Co0.95Pd0.05Te0.05Sb3 (polycrystal, skutterudite) by measurement -> Poisson's ratio 0.226